Experiments find that Cs2CuCl2.8Br1.2 (I4/mmm, tetragonal, 298 K) has a unit cell of a = 5.257 Å, c = 16.605 Å. Experiments find that (UO2)2GeO4(H2O)2 has a unit cell of a = 8.179 Å, b = 11.515 Å, c = 19.397 Å. Experiment gives TiO2 (I41/amd, C5 (anatase) type) a unit cell of a = 3.76 Å, c = 9.45 Å. Experiment gives Li3PO4 (olivine type) a unit cell of c = 6.07 Å. Experiment gives C60 (polycrystal, 3D-polymerized body-centred orthorhombic, phase C, quenched from 13 GPa, 670 K) a unit cell of a = 8.73 Å, b = 9.16 Å, c = 12.94 Å. Experiment gives CeIn3 (powder, graphical extrapolation to 293 K, 293 K) a unit cell of a = 4.689 Å. Experiments find that Na4Nb8P6O35 has a unit cell of a = 8.499 Å, b = 15.339 Å, c = 10.591 Å. Experiments find that CuVP2S6 has a unit cell of a = 5.946 Å, b = 10.299 Å, c = 6.687 Å. Experiment gives Fe0.885S (pyrrhotite, defect NiAs type) a unit cell of a = 3.446 Å. Experiments find that GdCo12B6 (R-3m, SrNi12B6 type, 298 K) has a unit cell of c = 7.453 Å. Experiment gives TaH0.89 (orthorhombic, gamma 89.2 deg, 298 K) a unit cell of a = 4.718 Å, b = 4.768 Å, c = 3.421 Å. Experiment gives Mo6S3Br6 (100 K) a unit cell of a = 17.217 Å, b = 6.567 Å, c = 11.878 Å. Experiment gives Cs4Th(MoO4)4 (tetragonal) a unit cell of a = 6.627 Å, c = 12.682 Å. Experiment gives Pt5La (P6/mmm, Cu5Ca type) a unit cell of a = 5.386 Å, c = 4.378 Å. Experiments find that Li0.55Zn0.2Ti0.2V0.05Fe2O4 (ceramic, spinel) has a unit cell of a = 8.352 Å. Experiments find that Fe2Al5 (η, orthorhombic) has a unit cell of a = 7.675 Å, b = 6.403 Å, c = 4.203 Å. Experiments find that Cu2Se (film, fcc, high-temperature phase, formed at about 300 C) has a unit cell of a = 5.84 Å. Experiment gives Ni12P5 (LT) a unit cell of a = 8.646 Å, c = 5.072 Å. Experiment gives V5Si3 a unit cell of a = 9.429 Å, c = 4.757 Å. Experiment gives Rb2SnTe5 (tetragonal) a unit cell of a = 8.666 Å, c = 15.451 Å. Experiments find that Mg2Pb (CaF2 type) has a unit cell of a = 6.85 Å. Experiments find that YCrB4 (298 K) has a unit cell of c = 3.461 Å. Experiment gives H2O (ice IX, 110 K) a unit cell of a = 6.73 Å, c = 6.83 Å. Experiment gives K2SnBr6 (J1_1 (K2PtCl6 type)) a unit cell of a = 10.5 Å.